According to lab measurements, Cr2O3 (298 to 1773 K) has a linear thermal expansion coefficient of 8.8 10⁻⁶/K.
According to lab measurements, ThN (powder, 273 to 1173 K) has a linear thermal expansion coefficient of 7.4 10⁻⁶/K.
According to lab measurements, Cu (commercial purity, oxygen-bearing, 293 to 373 K) has a linear thermal expansion coefficient of 17 10⁻⁶/K.
According to lab measurements, LaCrO3 (approximate value, 1273 K) has a linear thermal expansion coefficient of 9 10⁻⁶/K.
In the laboratory, Si3N4 (amorphous, 298 K) shows a linear thermal expansion coefficient of 1.6 10⁻⁶/K.
According to lab measurements, Be2C (mean from room temperature to an upper limit within 540-980 C) has a linear thermal expansion coefficient of 10 10⁻⁶/K.
According to lab measurements, TiC (Fm-3m, NaCl type, mean linear coefficient, alpha_1000) has a linear thermal expansion coefficient of 8 10⁻⁶/K.
In the laboratory, CdGeP2 (along c, 300 to 1030 K) shows a linear thermal expansion coefficient of 0.37 10⁻⁶/K.
In the laboratory, CdS (P63mc, wurtzite, in the basal plane, 300 K) shows a linear thermal expansion coefficient of 4.7 10⁻⁶/K.
According to lab measurements, Se (metallic, 313 K) has a linear thermal expansion coefficient of 37 10⁻⁶/K.
In the laboratory, MgO (298 to 1273 K) shows a linear thermal expansion coefficient of 14 10⁻⁶/K.
According to lab measurements, Ru (P63/mmc, hcp, in the basal plane, 323 K) has a linear thermal expansion coefficient of 5.9 10⁻⁶/K.
In the laboratory, LiSrAlF6 (P-31c, trigonal, along c, 300 K) shows a linear thermal expansion coefficient of -10 10⁻⁶/K.
In the laboratory, Ta (Im-3m, bcc (A2)) shows a linear thermal expansion coefficient of 6.6 10⁻⁶/K.
According to lab measurements, SiO2 (amorphous, nominal value, 300 K) has a linear thermal expansion coefficient of 0.5 10⁻⁶/K.
In the laboratory, Nb4AlC3 (ceramic, spark plasma sintered, minor Al3Nb impurity, 145 to 555 K) shows a linear thermal expansion coefficient of 6.7 10⁻⁶/K.
According to lab measurements, Ba8Ag4.9Si41.1 (Pm-3n, type-I clathrate, 100 to 300 K) has a linear thermal expansion coefficient of 9 10⁻⁶/K.
According to lab measurements, PuO2 (293 K) has a linear thermal expansion coefficient of 9 10⁻⁶/K.
According to lab measurements, GaAs (300 K) has a linear thermal expansion coefficient of 6.6 10⁻⁶/K.
According to lab measurements, ZrSiO4 (ceramic, zircon, mean up to the upper temperature) has a linear thermal expansion coefficient of 4.6 10⁻⁶/K.
According to lab measurements, LiYF4 (along a) has a linear thermal expansion coefficient of 13 10⁻⁶/K.
In the laboratory, Mg2Al4Si5O18 (Cccm, β (low cordierite), orthorhombic, 273 to 1073 K) shows a linear thermal expansion coefficient of 2.3 10⁻⁶/K.
According to lab measurements, WC (along a) has a linear thermal expansion coefficient of 5.1 10⁻⁶/K.
In the laboratory, BaZr4P6O24 (overall, not along one axis) shows a linear thermal expansion coefficient of 3.4 10⁻⁶/K.
According to lab measurements, Ti (mean value) has a linear thermal expansion coefficient of 8.6 10⁻⁶/K.
In the laboratory, Pd (fcc, 273 K) shows a linear thermal expansion coefficient of 12 10⁻⁶/K.
In the laboratory, NiF2 (P42/mnm, rutile, along c, 843 K) shows a linear thermal expansion coefficient of 15 10⁻⁶/K.
In the laboratory, SiO2 (amorphous, mean over range, 293 to 573 K) shows a linear thermal expansion coefficient of 0.58 10⁻⁶/K.
According to lab measurements, TiO2 (along c, 299 to 943 K) has a linear thermal expansion coefficient of 11 10⁻⁶/K.
According to lab measurements, H2O (ice I, along c, 153 to 173 K) has a linear thermal expansion coefficient of 27 10⁻⁶/K.
According to lab measurements, Ti (polycrystal, >99% pure, annealed, 298 K) has a linear thermal expansion coefficient of 9 10⁻⁶/K.
According to lab measurements, Ta (100 K) has a linear thermal expansion coefficient of 4.8 10⁻⁶/K.